Bi0.475Dy0.025Pb0.5Fe0.75Nb0.25O3 (P4mm, ceramic, tetragonal perovskite, subspectrum S1, 15.2% area, for Fe, 77 K) | measured | hyperfine field 50 T
Fe2B (approximate, for Fe, 300 K) | measured | hyperfine field 24 T